Values from experiment

[experimental] GaSb (cubic, 4.2 K): spin-orbit splitting of the valence band = 0.76 eV
[experimental] CuI: spin-orbit splitting of the valence band = 0.63 eV
[experimental] Si (approximate): spin-orbit splitting of the valence band = 0.05 eV
[experimental] InAs (F-43m, zincblende): spin-orbit splitting of the valence band = 0.41 eV
[experimental] InSb (4 K): spin-orbit splitting of the valence band = 0.81 eV
[experimental] CdSiP2 (I-42d, chalcopyrite, 90 K): spin-orbit splitting of the valence band = 0.07 eV
[experimental] CdTe: spin-orbit splitting of the valence band = 0.9 eV
[experimental] Cu2O (absolute value; inverted order, Γ7+ above Γ8+): spin-orbit splitting of the valence band = 0.13 eV
[experimental] InAs (cubic): spin-orbit splitting of the valence band = 0.39 eV
[experimental] InSb (298 K): spin-orbit splitting of the valence band = 0.85 eV
[experimental] Ar (solid, 4.2 K): spin-orbit splitting of the valence band = 0.2 eV
[experimental] ZnSe (P63mc, wurtzite): spin-orbit splitting of the valence band = 0.42 eV